Measured properties

[measured] Al2O3: thermal conductivity = 25.08 W/(m K)
[measured] TiC (2273 K): thermal conductivity = 46.9 W/(m K)
[measured] CoSb3 (300 K): thermal conductivity = 8.7 W/(m K)
[measured] Al2O3 (ceramic, engineering ceramic, density 3.8 g/cm3): thermal conductivity = 34 W/(m K)
[measured] C (Fd-3m, diamond, type IIa, 300 K): thermal conductivity = 2310 W/(m K)
[measured] Al2O3 (ceramic, 96% alumina, 298 to 573 K): thermal conductivity = 20.9 W/(m K)
[measured] BN (ceramic, hexagonal, hot-pressed, parallel to pressing, 573 K): thermal conductivity = 15.1 W/(m K)
[measured] SiO2 (amorphous): thermal conductivity = 1.31 W/(m K)
[measured] Cu (pure, 93 K): thermal conductivity = 460 W/(m K)
[measured] W (293 K): thermal conductivity = 169 W/(m K)
[measured] BeO (ceramic, sintered, specific gravity 2.90, 293 K): thermal conductivity = 280 W/(m K)
[measured] Ge8Sb34Te58 (bulk sample): thermal conductivity = 1.8 W/(m K)